Values from experiment

BaVSi2O7 (at 589 nm, suzukiite, single value) | measured | refractive index 1.739
LiNbO3 (at 441.6 nm, stoichiometric composition, in the basal plane, 298 K) | measured | refractive index 2.3906
NH4H2PO4 (at 656.3 nm, tetragonal, along c) | measured | refractive index 1.4768
SnO2 (film, at 700 nm, undoped, hydrolysis-deposited) | measured | refractive index 1.85